Reported measurements

## ZnO (vacuum cleaved, with Pd, 300 K)
Experimental results
Schottky barrier for electrons: 0.68 eV

## GaSb (n-type, with Au)
Experimental results
Schottky barrier for electrons: 0.68 eV

## ZnO (film, (0001) face, N-doped, Zn-polar, grown at 300 C, ideality factor 1.8, with Au)
Experimental results
Schottky barrier for electrons: 0.66 eV

## Si (with NiSi)
Experimental results
Schottky barrier for electrons: 0.65 eV

## SiC (P63mc, (000-1) face, 6H, n-type, C-face, as-deposited sputtered contact, with TaSi2)
Experimental results
Schottky barrier for electrons: 1.8 eV

## Si ((111) face, n-type, with PtSi)
Experimental results
Schottky barrier for electrons: 0.84 eV

## Si (1e+15 carriers per cm³, n-type, sputter cleaned before Nb deposition, with Nb)
Experimental results
Schottky barrier for electrons: 0.48 eV

## SrTiO3 ((001) face, 1.6e+17 carriers per cm³, n-type, 0.01 wt% Nb-doped, with SrRuO3, 298 K)
Experimental results
Schottky barrier for electrons: 1.35 eV